According to lab measurements, (BiScO3)0.36(PbTiO3)0.64 (ceramic, poled, morphotropic phase boundary composition) has a piezoelectric coefficient d33 of 450 pC/N.
In the laboratory, Ba(Ti0.95Zr0.05)O3 (ceramic) shows a piezoelectric coefficient d33 of 150 pC/N.
In the laboratory, GaN (on wurtzite SiC substrate) shows a piezoelectric coefficient d33 of 3.7 pC/N.
According to lab measurements, BaTiO3 (orthorhombic, engineered domain configuration, [111]c poled, field-induced orthorhombic phase above 10 kV/cm, along [111], 298 K) has a piezoelectric coefficient d33 of 295 pC/N.
In the laboratory, Pb(Zn0.3333Nb0.6667)0.92Ti0.08O3 ([001]C-poled) shows a piezoelectric coefficient d33 of 2890 pC/N.
According to lab measurements, Sr2Bi4Ti5O18 (ceramic, 0.4 wt% MnCO3 doped, hot-forged, grain-oriented) has a piezoelectric coefficient d33 of 51 pC/N.
In the laboratory, Ba3(B3O6)2 (β, 293 K) shows a piezoelectric coefficient d33 of 3.4 pC/N.
In the laboratory, (Pb(Mg0.3333Nb0.6667)O3)0.67(PbTiO3)0.33 (ceramic) shows a piezoelectric coefficient d33 of 690 pC/N.